Measured properties

| compound | density [kg/m³], measured |
|---|---|
| SiO2 (quartz) | 2650 |
| V (298 K) | 5999 |
| Bi12GeO20 | 9230 |
| Eu (bcc) | 5248 |